Table 3. Gap of some solids
Material	E_g (eV)
LaRh2	0
LuRh2	0